Experimental results

Task: give the experimental result for Cu2S (Aem2, chalcocite, III, orthorhombic, X-ray density, 298 K).
Answer: density 5.7924 g/cm³

Q: What density has been measured for CaZn2(PO4)2(H2O)2 (parascholzite)?
A: 3.12 g/cm³.